Experimental results

Cd (hexagonal, for Cd, along c) by measurement -> diffusion prefactor D0 0.12 cm²/s
Ti0.913Fe0.087 (for Fe, 1123 to 1523 K) by measurement -> diffusion prefactor D0 2.14 cm²/s
Si (for As) by measurement -> diffusion prefactor D0 23 cm²/s
Pu (β (monoclinic), for Pu) by measurement -> diffusion prefactor D0 0.0169 cm²/s
Nb0.4Ti0.6 (interdiffusion, from smoothed plot against composition, for Nb, 1273 to 1863 K) by measurement -> diffusion prefactor D0 0.0038 cm²/s
Fe (Im-3m, bcc, interstitial diffusion, for H) by measurement -> diffusion prefactor D0 0.0012 cm²/s
TiO (Fm-3m, sodium chloride, representative literature value, for Ti) by measurement -> diffusion prefactor D0 1 cm²/s
Si (intrinsic diffusion, for P) by measurement -> diffusion prefactor D0 3.85 cm²/s